Values from experiment

Q: What density has been measured for V?
A: 6.1 g/cm³.

Q: What density has been measured for LiZnN (antifluorite type)?
A: 4.6 g/cm³.

Task: give the experimental result for Cd (298 K).
Answer: density 8.7 g/cm³

Q: What density has been measured for TaTe2 (C2/m, monoclinic)?
A: 9.2 g/cm³.

Task: give the experimental result for Mg(OH)2 (P-3m1, brucite, calculated from X-ray cell).
Answer: density 2.4 g/cm³

Q: What density has been measured for K3As (P63/mmc, Na3As type)?
A: 2.1 g/cm³.

Task: give the experimental result for SiO2 (amorphous, continuous silica fibre).
Answer: density 2.2 g/cm³

Task: give the experimental result for Ag2O (cubic, 298 K).
Answer: density 7.2 g/cm³

Q: What density has been measured for K3NaFeCl6 (rinneite)?
A: 2.3 g/cm³.

Q: What density has been measured for NaNO3 (nitratine, 298 K)?
A: 2.3 g/cm³.

Task: give the experimental result for Ca2B6O11(H2O)5 (colemanite).
Answer: density 2.3 g/cm³

Q: What density has been measured for PmCl3(H2O)6?
A: 2.4 g/cm³.